Values from experiment

[experimental] C (enthalpy of atomization from standard state, 298 K): cohesive energy = 717 kJ/mol
[experimental] Te (standard atomization enthalpy): cohesive energy = 199 kJ/mol
[experimental] Cu: cohesive energy = 330 kJ/mol
[experimental] Na2O (atomization enthalpy from thermochemical formation enthalpies): cohesive energy = 879.04 kJ/mol